Experimental results

By experiment, one obtains for C (diamond, 300 K) a heat capacity of 6.01 J/(mol K).
Measurements on S (rhombic, 298 K) yield a heat capacity of 22.75 J/(mol K).
Measurements on B2O3 (crystallised powder, 296.6 K) yield a heat capacity of 62.65 J/(mol K).
Measurements on Ag (mean over temperature range, 273 to 373 K) yield a heat capacity of 25.6 J/(mol K).
Measurements on Pd (mean over 0-100 C, 273 to 373 K) yield a heat capacity of 25.5 J/(mol K).
By experiment, one obtains for Cu (hard-drawn high-conductivity copper) a heat capacity of 24.7 J/(mol K).
Measurements on Mn3C (298.15 K) yield a heat capacity of 93.47 J/(mol K).
Measurements on TiBr3 (298 K) yield a heat capacity of 101.82 J/(mol K).
Measurements on Al (mean value, about room temperature to 100 C) yield a heat capacity of 24.2 J/(mol K).
By experiment, one obtains for WSe2 (298.15 K) a heat capacity of 72.6 J/(mol K).
Measurements on MnTe (99.57% pure, just below 307 K transition, 298.1 K) yield a heat capacity of 72.3 J/(mol K).
By experiment, one obtains for Ce2O3 (298 K) a heat capacity of 115 J/(mol K).
By experiment, one obtains for EuSe (298.15 K) a heat capacity of 51 J/(mol K).
Measurements on CaCO3 (Pnma, aragonite, 298 K) yield a heat capacity of 82.3 J/(mol K).
By experiment, one obtains for Cs2SO4 (298 K) a heat capacity of 135.1 J/(mol K).
Measurements on B (300 K) yield a heat capacity of 11.95 J/(mol K).